Laboratory data

formula	bond length (experimental) [Å]
Be(NO3)2(H2O)4 (I-42d, longer of two distinct bonds, for N-O)	1.27
Gd36Fe64 (amorphous, for Fe-Fe)	2.54
InAs (zincblende, for In-As, 298 K)	2.623
Cr2S3 (rhombohedral, for Cr-S)	2.42